{"formula": "Al (limit at 0 K, elastic)", "source": "measured", "Debye temperature [K]": 430.6}
{"formula": "Ni (from liquid-helium-range heat capacity, calorimetric)", "source": "measured", "Debye temperature [K]": 450}
{"formula": "ZrC (diffraction)", "source": "measured", "Debye temperature [K]": 587}
{"formula": "NaCl (from specific heat between half and 1.5 times theta, calorimetric)", "source": "measured", "Debye temperature [K]": 275}
{"formula": "YBa2Cu3O6.9 (ceramic, orthorhombic)", "source": "measured", "Debye temperature [K]": 330}
{"formula": "HgSe (F-43m, zinc blende, calorimetric)", "source": "measured", "Debye temperature [K]": 212}
{"formula": "GaAs (calorimetric, 210 K)", "source": "measured", "Debye temperature [K]": 356}
{"formula": "Na (elastic)", "source": "measured", "Debye temperature [K]": 164}